Laboratory data

In the laboratory, GaAsO4 (hexagonal) shows a density of 4.2 g/cm³. In the laboratory, Ca5(PO4)3F (apatite, from specific gravity, gemstone) shows a density of 3.2 g/cm³. In the laboratory, V3O7 (macroscopic density) shows a density of 3.5 g/cm³. In the laboratory, NH4MgAsO4(H2O)6 shows a density of 1.9 g/cm³. According to lab measurements, Na2Mg3Fe2Si8O22(OH)2 (magnesio-riebeckite) has a density of 3.1 g/cm³. According to lab measurements, C0.91H0.09 (amorphous, film, a-C:H, r.f. plasma from benzene, 600 V bias, sp3/sp2 0.5) has a density of 2 g/cm³. In the laboratory, Na4Al3Si3O12Cl (sodalite, specific gravity) shows a density of 2.2 g/cm³. In the laboratory, CBr4 shows a density of 3.4 g/cm³. In the laboratory, Pd (293 K) shows a density of 12 g/cm³. According to lab measurements, LaBr3 (Ce-doped) has a density of 5.1 g/cm³. According to lab measurements, LiF (given as specific gravity) has a density of 2.6 g/cm³. According to lab measurements, ReO3 (Pm-3m, D0_9) has a density of 7.4 g/cm³. In the laboratory, Pb2CuCl2(OH)4 (diaboleite) shows a density of 5.4 g/cm³. In the laboratory, MgF2 (P42/mnm, sellaite) shows a density of 3.2 g/cm³. In the laboratory, SmBN2 (monoclinic, experimental density) shows a density of 6.5 g/cm³. According to lab measurements, Fe2TiO5 (Cmcm, pseudobrookite, from X-ray cell) has a density of 4.4 g/cm³. According to lab measurements, I (Cmce) has a density of 4.9 g/cm³. In the laboratory, CuSO4(H2O)5 (P-1, chalcanthite, specific gravity) shows a density of 2.3 g/cm³. In the laboratory, Br (solid, 0 K) shows a density of 4.2 g/cm³. In the laboratory, B2O3 (amorphous, ambient conditions) shows a density of 1.8 g/cm³. In the laboratory, AgGdSe2 (tetragonal, AgYbS2 type) shows a density of 7 g/cm³. In the laboratory, LiCrS2 (P-3m1, ordered NiAs type, X-ray density) shows a density of 3.3 g/cm³. In the laboratory, MoF3 (R-3c, powder, VF3 type, rhombohedral) shows a density of 4.5 g/cm³. According to lab measurements, Tb3Ga5O12 (garnet) has a density of 7.1 g/cm³. According to lab measurements, Pb9As4S15 (R3m, gratonite) has a density of 6.2 g/cm³. According to lab measurements, Zn3(PO4)2(H2O)4 (α-hopeite) has a density of 3 g/cm³. According to lab measurements, K8Si46 (Pm-3n, directly measured, not X-ray density) has a density of 2.4 g/cm³. According to lab measurements, SnOF2 (cubic) has a density of 4.8 g/cm³. In the laboratory, IrAl shows a density of 14 g/cm³. In the laboratory, AlCl3 (C2, monoclinic, 298 K) shows a density of 2.4 g/cm³. In the laboratory, MgSiO3 (Pnma, perovskite, orthorhombic Pbnm, from unit cell) shows a density of 4.1 g/cm³. In the laboratory, CuInSe2 (I-42d, chalcopyrite) shows a density of 5.9 g/cm³.